Table 7. Band gap of some solids
Material	$E_g$ (eV)
CdCNi3	0
nickel monoaluminide (NiAl)	0
Ni3Th7	0
Ni12P5	0